Experimental results

formula, source, diffusion prefactor D0 [cm²/s]
"Al (for Pb, 777 to 876 K)", experimental, 50
"Nb0.07U0.93 (interdiffusion, for Nb-U, 966 to 1298 K)", experimental, 0.000163
"Nb (polycrystal, for O, 313 to 423 K)", experimental, 0.0201
"Fe (γ, for Cr)", experimental, 10.8
"Au0.95Pt0.05 (intrinsic diffusion in a concentration gradient, for Au)", experimental, 0.32
"Zn (for Ga, 513 to 676 K)", experimental, 0.018
"Zr0.951Nb0.049 (for Zr, 1173 to 1473 K)", experimental, 0.0003
Ge (for O), experimental, 0.17
"Nb (bcc, self-diffusion, for Nb)", experimental, 1.3
"Fe (α, for Sb, 1040 to 1173 K)", experimental, 440
"Cd (P63/mmc, hcp, for Cd, 383 to 556 K)", experimental, 0.14
"Pr (polycrystal, β, for Fe)", experimental, 0.004
"In (for Au, 298 to 413 K)", experimental, 0.009
"Na2Si2O5 (amorphous, glass, self-diffusion, for Na, 493 to 673 K)", experimental, 0.00667
"Cu0.736Zn0.264 (for Cu, 1073 to 1173 K)", experimental, 0.85
Si (for Sb), experimental, 12.9
"Zn (polycrystal, for C, 439 to 656 K)", experimental, 1e-05
"K (Im-3m, bcc, for Rb, 273.25 to 333.05 K)", experimental, 0.09
Ni0.8209Mn0.1694Ti0.0097 (for Mn), experimental, 1.09
"Fe (Fm-3m, polycrystal, γ, for V, 1393 to 1653 K)", experimental, 0.75
"V (Im-3m, bcc, for N)", experimental, 0.0502
"Ni0.98Al0.02 (disordered Ni-rich solid solution, interdiffusion, Boltzmann-Matano, for Al)", experimental, 0.133
"Cu (for Mn, 973 to 1348 K)", experimental, 0.74
"AgCl (for Mn, 593 to 703 K)", experimental, 2.9
"Nb (0.2-4.3 at.% H, for H, 273 to 573 K)", experimental, 0.0005
"Tl (hcp, for Au, in the basal plane, 363 to 493 K)", experimental, 0.00053
BeO (for Be), experimental, 1.26e-06
"ZnS (hexagonal, 0.5 atm S2 vapor, 45 deg from c axis, may have partly transformed to zinc blende, for S, 973 to 1164 K)", experimental, 700000
"Sn (for Tl, 410 to 489 K)", experimental, 0.0013
Au (for Au), experimental, 0.02
"GaSb (F-43m, zincblende, for Te)", experimental, 0.00038
"Ti (polycrystal, β, first of two Arrhenius terms, for Sn, 1223 to 1873 K)", experimental, 0.00038